Reported measurements

| compound | saturation magnetisation [T], measured |
|---|---|
| Fe3O4 (298 K) | 0.6 |
| Y3Ga0.6In0.48Fe3.92O12 (Ia-3d, garnet, 293 K) | 0.095 |
| Fe0.942Si0.058 (3 wt% Si, grain-oriented) | 2 |
| ZnFe2O4 (film, spinel, sputtered, annealed 400 C in air, nanocrystalline, cation-disordered, field in plane) | 0.197 |
| Li0.5Fe2.5O4 (spinel, 0 K) | 0.415 |
| YFeO3 (orthoferrite) | 0.0105 |
| BaNi2Fe16O27 (W-type hexagonal ferrite, 293 K) | 0.415 |
| Ni0.4Zn0.4Fe2.2O4 (Fd-3m, ceramic, spinel, at 10 kOe, 4.73% porosity) | 0.5501 |
| CoFe2O4 (spinel, 298 K) | 0.534 |
| Fe0.229Ni0.771 (nominal 78 wt% Ni, annealed) | 1.07 |
| Fe3Co (298 K) | 2.504 |
| PrFeO3 (weak ferromagnetism of canted antiferromagnet) | 0.0071 |